Reported measurements

Cd (heat of sublimation to atoms at 25 C, 298 K) | measured | cohesive energy 26.8 kcal/mol
Ag (Fm-3m, fcc, heat of atomization at 25 C, 298 K) | measured | cohesive energy 68.4 kcal/mol
Pa (enthalpy of atomisation at 298 K, 298 K) | measured | cohesive energy 146 kcal/mol
PbO2 | measured | cohesive energy 232 kcal/mol
Ce | measured | cohesive energy 98 kcal/mol
P4O10 (amorphous, atomization enthalpy at 298 K, 298 K) | measured | cohesive energy 1626.8 kcal/mol
Tl (heat of sublimation at 0 K, 0 K) | measured | cohesive energy 44.2 kcal/mol
Ir (298 K) | measured | cohesive energy 165 kcal/mol